Values from experiment

compound	unit cell (measured)
Cr2Al (I4/mmm, MoSi2 type)	a = 3.01 Å
Ni3Si2 (Si2Ni3 type (oC80))	a = 12.23 Å, b = 10.81 Å
YTiO3 (orthorhombic, Pbnm, 298 K)	a = 5.316 Å, b = 5.679 Å, c = 7.611 Å
SnSe (α)	a = 11.5 Å, b = 4.15 Å, c = 4.45 Å